Values from experiment

| composition | unit cell, lab-measured |
|---|---|
| Cr2Hf (Fd-3m, MgCu2 type, marked 1200 in table) | a = 7.15 Å |